Experimental results

Task: give the experimental result for UO2Cl2.
Answer: melting point 577 °C

Task: give the experimental result for Bi2O3 (δ (cubic fluorite)).
Answer: melting point 825 °C

Q: What melting point has been measured for Mg2Ca (P63/mmc, C14)?
A: 714 °C.

Q: What melting point has been measured for NH4TaCl6?
A: 295 °C.

Task: give the experimental result for WOF4 (monoclinic).
Answer: melting point 105 °C

Q: What melting point has been measured for NiCl2 (R-3m, CdCl2 type)?
A: 1001 °C.

Task: give the experimental result for MoSi2 (incongruent, dissociates into Mo5Si3).
Answer: melting point 1980 °C

Q: What melting point has been measured for NdCrO3 (perovskite, congruent)?
A: 2330 °C.

Task: give the experimental result for NbSi2 (P6222, CrSi2 type).
Answer: melting point 1930 °C

Task: give the experimental result for PBr3.
Answer: melting point -41.5 °C

Task: give the experimental result for NaBO2(H2O)4 (triclinic).
Answer: melting point 54 °C

Q: What melting point has been measured for Ca3Al2O6 (incongruent, to CaO and liquid)?
A: 1535 °C.